Ag2BaSiSe4
Band gap: 1.83 eV

Cs2Ag2SnS4
Band gap: 2.72 eV